## S (α-rhombic)
Measured results
density: 2.07 g/cm³

## CaAl2Si2O8(H2O)4 (P21/c, gismondine)
Measured results
density: 2.27 g/cm³

## Al2O3 (hexagonal, 298 K)
Measured results
density: 3.99 g/cm³

## NaNH4HPO4(H2O)4
Measured results
density: 1.6 g/cm³

## AlPO4(H2O)2 (orthorhombic)
Measured results
density: 2.53 g/cm³

## Na7Al5Si7O24(CO3)(H2O)3 (P63mc, cancrisilite, measured specific gravity)
Measured results
density: 2.4 g/cm³

## Pd5Sb2 (stibiopalladinite, calculated from X-ray cell)
Measured results
density: 10.8 g/cm³

## MgFe2O4 (Fd-3m, spinel, low-temperature form)
Measured results
density: 4.522 g/cm³

## KUF5 (R-3, rhombohedral)
Measured results
density: 5.38 g/cm³

## CaAl2Si2O7(OH)2(H2O) (lawsonite, printed as specific gravity)
Measured results
density: 3.09 g/cm³

## MnSiO3 (rhodonite, natural mineral, Pajsberg, may contain Ca)
Measured results
density: 3.62 g/cm³

## Mn3O4
Measured results
density: 4.82 g/cm³

## NbN (hexagonal)
Measured results
density: 8.43 g/cm³

## Al2O(SiO4) (Pnma, sillimanite)
Measured results
density: 3.2 g/cm³

## Ba(Ni0.33Nb0.67)O3 (perovskite-type)
Measured results
density: 6.554 g/cm³

## Mg2V2O7 (triclinic)
Measured results
density: 3.1 g/cm³

## PdAs2 (Pa-3)
Measured results
density: 7.9 g/cm³

## Mg(ClO4)2(NH3)6 (293 K)
Measured results
density: 1.41 g/cm³

## S (α (orthorhombic), 298 K)
Measured results
density: 2.07 g/cm³

## Al3Ni
Measured results
density: 4 g/cm³

## SiO2 (stishovite)
Measured results
density: 4.289 g/cm³

## MgSO4(H2O) (monoclinic, 298 K)
Measured results
density: 2.57 g/cm³

## CaAl2Si2O8 (anorthite (triclinic feldspar))
Measured results
density: 2.76 g/cm³

## Cu10Bi12S23 (C2/m, cuprobismutite, natural mineral)
Measured results
density: 6.36 g/cm³

## Al2O3 (ceramic, pressureless sintered)
Measured results
density: 3.98 g/cm³

## Na2Sb4O7 (C2/c)
Measured results
density: 4.58 g/cm³

## Al2O3 (300 K)
Measured results
density: 4 g/cm³

## MgSO4(H2O) (C2/c, kieserite, from X-ray cell)
Measured results
density: 2.589 g/cm³

## Pa
Measured results
density: 15.423 g/cm³

## KCaAl3Si3O12(H2O)5 (willhendersonite)
Measured results
density: 2.18 g/cm³

## Li2HgGeSe4 (orthorhombic, calculated from X-ray cell)
Measured results
density: 5.119 g/cm³

## MgGeO3 (ilmenite structure)
Measured results
density: 4.97 g/cm³